In the laboratory, ZrC (face-centered cubic, congruent maximum, at about 45 at.% C) shows a melting point of 3693 K.